Values from experiment

Experiments find that Fe2O3 (R-3c, powder, hematite, natural mineral in iron ore, for Fe, 80 K) has a hyperfine field of 535.42 kOe.
Experiment gives FeF2 (for Fe, 4.2 K) a hyperfine field of 334 kOe.
Experiment gives Fe2O3 (octahedral oxygen coordination, for Fe) a hyperfine field of 550 kOe.
Experiment gives GdCo3 (cubic site, for Gd, 4.2 K) a hyperfine field of 117 kOe.
Experiment gives Fe78Si9B13 (amorphous, as-quenched ribbon, average over disordered Fe sites, for Fe, 298 K) a hyperfine field of 259 kOe.
Experiment gives Co0.15Pd0.85 (at 57Fe probe nuclei, for Fe, 4 K) a hyperfine field of 296 kOe.
Experiment gives Fe2(MoO4)3 (saturation value, for Fe) a hyperfine field of 529 kOe.
Experiments find that FeF3 (R-3c, rhombohedral, for Fe) has a hyperfine field of 618 kOe.
Experiment gives Eu3Fe5O12 (garnet, single effective field, two Eu sites not distinguished, for Eu) a hyperfine field of 632 kOe.
Experiments find that Fe30Pd50Si12B8 (amorphous, most probable field, low temperature (80 K or below), for Fe) has a hyperfine field of 255 kOe.
Experiment gives Co2TiGa (Co site, low temperature, for Co) a hyperfine field of 12.2 kOe.
Experiment gives Fe3Al (smaller of two site fields, for Fe, 78 K) a hyperfine field of 220 kOe.
Experiment gives LaFeO3 (perovskite, high-spin Fe3+, for Fe, 77 K) a hyperfine field of 562 kOe.
Experiments find that Fe (at dilute implanted Cs impurity nuclei in iron foil, for Cs) has a hyperfine field of 273 kOe.
Experiments find that K2FeF5 (powder, saturation value at 0 K, for Fe, 0 K) has a hyperfine field of 410 kOe.
Experiments find that Ni3Ga (dilute Fe impurity on Ni (B) site, saturation value extrapolated to zero Fe concentration, for Fe) has a hyperfine field of 200 kOe.
Experiment gives CoCl2 (dilute Fe2+ impurity from 57Co decay, for Fe, 10 K) a hyperfine field of 49 kOe.
Experiments find that Fe3.2N (ε, Fe with two N neighbours, for Fe, 295 K) has a hyperfine field of 238 kOe.
Experiment gives CoCl2(H2O)2 (internal field at proton site, zero applied field, extrapolated to 0 K, for H, 0 K) a hyperfine field of 4.2 kOe.
Experiment gives Fe3Al (Fe(II) site, ordered, for Fe, 300 K) a hyperfine field of 299 kOe.
Experiments find that LaFeO3 (distorted perovskite, extrapolated to 0 K, for Fe, 0 K) has a hyperfine field of 564 kOe.
Experiments find that K2FeO4 (K2SO4 type, for Fe, 2 K) has a hyperfine field of 130 kOe.
Experiments find that Fe3Se4 (lower-field site of two Fe sites, magnetically ordered, for Fe) has a hyperfine field of 110 kOe.
Experiments find that FeTi2O5 (for Fe, 4.2 K) has a hyperfine field of 190 kOe.
Experiment gives MnNi2Sb (at 119Sn probe, for Sn, 77 K) a hyperfine field of 52 kOe.
Experiments find that EuGe2 (for Eu, 4.2 K) has a hyperfine field of 256 kOe.
Experiment gives EuSn (for Eu, 4.2 K) a hyperfine field of 215 kOe.
Experiment gives Fe2.25Mn0.75Si (B site, for Fe, 77 K) a hyperfine field of 275 kOe.
Experiments find that Ni0.53Fe2.43O4 (spinel, Fe2+ sextet, site not settled, for Fe, 285 K) has a hyperfine field of 470 kOe.
Experiment gives Fe3Al (Fe(I) site, ordered, for Fe, 300 K) a hyperfine field of 229 kOe.
Experiments find that CrFeO3 (R-3c, corundum, for Fe, 376 K) has a hyperfine field of 384 kOe.
Experiments find that CuFe2S3 (cubanite, for Fe, 300 K) has a hyperfine field of 333 kOe.